Reported measurements

By experiment, one obtains for H4Ca(PO4)2(H2O)1 (at 589 nm, middle principal value) a refractive index of 1.515. By experiment, one obtains for Y3Al5O12 (at 532 nm) a refractive index of 1.83. Measurements on PbSe (long-wavelength limit, n infinity) yield a refractive index of 4.69. By experiment, one obtains for Ni (at 1240 nm) a refractive index of 3.06.